Measured properties

Task: give the experimental result for Li0.92Ti0.02FePO4 (powder, olivine).
Answer: unit cell a = 10.32 Å, b = 6.001 Å, c = 4.694 Å

Q: What unit cell has been measured for Nb5Si3 (I4/mcm, β, W5Si3 type)?
A: a = 10 Å, c = 5.07 Å.

Task: give the experimental result for CsTiOAsO4.
Answer: unit cell c = 10.688 Å

Task: give the experimental result for Co (Im-3m, bcc).
Answer: unit cell a = 2.82 Å

Q: What unit cell has been measured for FeB (orthorhombic)?
A: a = 5.5 Å, b = 2.951 Å.

Task: give the experimental result for Li0.67NbS2 (powder, α (2s-derived), alkali content x approximately 2/3).
Answer: unit cell a = 3.331 Å, c = 12.9 Å

Q: What unit cell has been measured for MoCl4 (α)?
A: a = 12.3 Å, b = 6.4 Å, c = 8.4 Å.

Q: What unit cell has been measured for UB12 (cubic)?
A: a = 7.473 Å.

Q: What unit cell has been measured for SmCo2B2 (I4/mmm, 298 K)?
A: a = 3.58 Å.

Task: give the experimental result for SiO2 (low tridymite (monoclinic), 298 K).
Answer: unit cell a = 18.45 Å, b = 4.99 Å

Q: What unit cell has been measured for Cu(UO2)2(PO4)2(H2O)8 (metatorbernite, tetragonal)?
A: a = 6.96 Å.

Q: What unit cell has been measured for Zn4Al2(OH)12(CO3)(H2O)3 (R-3m, zaccagnaite-3R)?
A: a = 3.066 Å, c = 22.616 Å.